Laboratory data

composition & method & magnetic order \\
\hline
CuF2 (P21/c, monoclinic, distorted rutile, ferromagnetic layers coupled antiferromagnetically) & experiment & antiferromagnetic \\
Mn2Ge & experiment & ferrimagnetic \\
NH4MnF3 (perovskite) & experiment & antiferromagnetic \\
CoCO3 (with weak ferromagnetism) & experiment & antiferromagnetic \\
GeV4S8 & experiment & antiferromagnetic \\
MnGaGe (P4/nmm, Cu2Sb type) & experiment & ferromagnetic \\
Fe1.4Ti0.6O3 (film, n-type) & experiment & ferrimagnetic \\
GdC2 & experiment & antiferromagnetic \\
Ni(OH)2 & experiment & antiferromagnetic \\
Nd (hexagonal, sinusoidal) & experiment & antiferromagnetic \\
TbP (Fm-3m, NaCl type) & experiment & antiferromagnetic \\
CsNi(Cr(CN)6)(H2O)2 & experiment & ferromagnetic \\
K2Fe4Se5 (blocked antiferromagnetic order, iron vacancies ordered) & experiment & antiferromagnetic \\
KEr(MoO4)2 (zero field, k = (0,0,0), AxCz mode, 0.07 K) & experiment & antiferromagnetic \\
FeCO3 (4.2 K) & experiment & antiferromagnetic \\
PbFe0.5Nb0.5O3 (perovskite) & experiment & antiferromagnetic \\
Ni2MnGa0.5Al0.5 (Fm-3m, L2_1, annealed at 673 K) & experiment & ferromagnetic \\
TbCo4B & experiment & ferrimagnetic \\
CrTe (Fm-3m, film, rock salt, from remanence and hysteresis loop) & experiment & ferromagnetic \\
Ho (conical ferromagnetic) & experiment & ferromagnetic \\
Sr2MoMnO6 (double perovskite, type II) & experiment & antiferromagnetic \\
CoSO4 (Pnma, powder, β, non-collinear) & experiment & antiferromagnetic \\
Na0.5CoO2 (Pmmn) & experiment & antiferromagnetic \\
NaCrSe2 (ferromagnetic layers stacked antiparallel) & experiment & antiferromagnetic \\
GdAu2 (monolayer) & experiment & ferromagnetic \\
(Cr0.8Mn0.2)2GeC (weak itinerant ferromagnet) & experiment & ferromagnetic \\
La0.5Ca0.5MnO3 (Pnma, CE-type, zero-field cooled, 9 K) & experiment & antiferromagnetic \\
Mn2As (powder, 298 K) & experiment & antiferromagnetic \\
HoMo6S8 (powder, Chevrel phase, ground state, below re-entrant superconducting transition) & experiment & ferromagnetic \\
Fe2O3 (powder, hematite, below the spin reorientation transition, 80 K) & experiment & antiferromagnetic \\
Fe2O3 (hematite, below spin-reorientation transition; weak ferromagnet above) & experiment & antiferromagnetic \\
HoCo12B6 & experiment & ferrimagnetic \\